Experimental results

Measurements on Cu (for T, 720 to 1200 K) yield an activation energy of diffusion of 36.5 kJ/mol.
By experiment, one obtains for Co0.938Ni0.062 (for Ni, 1486 to 1641 K) an activation energy of diffusion of 302.3 kJ/mol.
Measurements on U (for Mn, 1060 to 1212 K) yield an activation energy of diffusion of 58.11 kJ/mol.
By experiment, one obtains for ZrSiO4 (I41/amd, zircon, for Pb) an activation energy of diffusion of 550 kJ/mol.
Measurements on Nb0.15Ti0.85 (polycrystal, for U, 1173 to 1673 K) yield an activation energy of diffusion of 201 kJ/mol.
By experiment, one obtains for ZrO2 (for O, 873 to 1273 K) an activation energy of diffusion of 189.7 kJ/mol.
By experiment, one obtains for Ti (polycrystal, β, high-energy term of two-exponential fit, for Ti, 1171 to 1813 K) an activation energy of diffusion of 251.2 kJ/mol.
By experiment, one obtains for Ag (for Tl, 918 to 1073 K) an activation energy of diffusion of 159 kJ/mol.
By experiment, one obtains for MgO (for Mg) an activation energy of diffusion of 305 kJ/mol.
Measurements on Cu (for Ag) yield an activation energy of diffusion of 195.1 kJ/mol.
By experiment, one obtains for Fe0.2Pd0.8 (polycrystal, for Fe, 1373 to 1523 K) an activation energy of diffusion of 269.6 kJ/mol.
Measurements on SiO2 (quartz, for Na, 673 to 1273 K) yield an activation energy of diffusion of 102.4 kJ/mol.
Measurements on Zr (β, for S, 1428 to 1523 K) yield an activation energy of diffusion of 162 kJ/mol.
By experiment, one obtains for Fe (α, paramagnetic-state value, magnetic effect separated, for Co) an activation energy of diffusion of 251 kJ/mol.
By experiment, one obtains for Ti (β, low-temperature term of two-exponential fit, for P, 1220 to 1900 K) an activation energy of diffusion of 101 kJ/mol.
By experiment, one obtains for Cr0.51Fe0.49 (for Cr, 1223 to 1523 K) an activation energy of diffusion of 294 kJ/mol.
Measurements on YBa2Cu3O7 (lattice diffusion, approximate value, for O) yield an activation energy of diffusion of 100 kJ/mol.
By experiment, one obtains for V (Im-3m, bcc, for V, 1323 to 1823 K) an activation energy of diffusion of 331.9 kJ/mol.
By experiment, one obtains for Zr0.951Nb0.049 (for Zr, 1173 to 1473 K) an activation energy of diffusion of 138 kJ/mol.
By experiment, one obtains for Fe (Fm-3m, γ (fcc), for Mn) an activation energy of diffusion of 278 kJ/mol.
By experiment, one obtains for Th0.94U0.06O2 (99.5% dense, high irradiation dose, trapping affected, for Cs, 1473 to 1773 K) an activation energy of diffusion of 664 kJ/mol.
By experiment, one obtains for Co (chemical diffusion, 0-10 at% Mo, for Mo, 1273 to 1573 K) an activation energy of diffusion of 262.9 kJ/mol.
Measurements on Fe (Fm-3m, γ, for V) yield an activation energy of diffusion of 252 kJ/mol.
Measurements on Cu (for Ge, 926 to 1288 K) yield an activation energy of diffusion of 187.4 kJ/mol.